[experimental] Fe0.7Mn0.212Al0.075C0.01Cu0.003 (polycrystal, fcc austenite, relative to alpha-Fe, singlet fit, for Fe, 298 K): isomer shift = -0.06 mm/s
[experimental] Ru(NH3)5(NO)Cl3(H2O) (relative to Ru metal, for Ru, 4.2 K): isomer shift = -0.16 mm/s
[experimental] Fe2(PO4)O (α, Fe(II) site, relative to α-iron, for Fe, 100 K): isomer shift = 1.197 mm/s
[experimental] FeSn2 (powder, relative to CaSnO3; mechanically alloyed, superparamagnetic powder, for Sn): isomer shift = 2.116 mm/s
[experimental] Mn1.8Fe0.2Sb (relative to metallic iron, for Fe, 300 K): isomer shift = 0.5 mm/s
[experimental] Fe2O3 (relative to iron metal at 290 K, for Fe, 77 K): isomer shift = 0.5 mm/s
[experimental] Cs2TeF4O (against I/Cu source, for Te, 80 K): isomer shift = 0.71 mm/s
[experimental] KFe3AlSi3O10(OH)2 (annite, relative to Fe foil, Fe2+ at M2 site, natural sample with some Fe3+, for Fe, 298 K): isomer shift = 1.12 mm/s
[experimental] OsF6 (69.6 keV line of 189Os, relative to 189Ir metal source, for Os): isomer shift = 0.054 mm/s
[experimental] Ru(NH3)4(HSO3)2 (relative to Ru metal, for Ru, 4.2 K): isomer shift = -0.66 mm/s
[experimental] Ba(Sn2F5)2 (against alpha-Sn, for Sn, 80 K): isomer shift = 1.31 mm/s
[experimental] Fe3O4 (Fd-3m, magnetite, vs α-Fe; 461 kOe sextet, stoichiometric, for Fe, 298 K): isomer shift = 0.72 mm/s
[experimental] Fe0.50Cr0.50H0.81 (hcp, relative to alpha-Fe0.947Cr0.053, for Fe, 4.2 K): isomer shift = 0.23 mm/s
[experimental] YCoFe3B (2c site, relative to alpha-Fe, for Fe, 78 K): isomer shift = -0.029 mm/s
[experimental] FeS (P-62c, troilite, relative to room-temperature α-Fe; natural troilite in H4 chondrite, for Fe, 298 K): isomer shift = 0.675 mm/s
[experimental] Os (dilute 181Ta impurity in host metal (181W source), relative to Ta metal absorber, for Ta, 298 K): isomer shift = -2.35 mm/s